As measured, Ni (473 K) is found to have a Young's modulus of 207 GPa.
As measured, MoSi2 (ceramic, sintered, 5% porosity, 298 K) is found to have a Young's modulus of 407 GPa.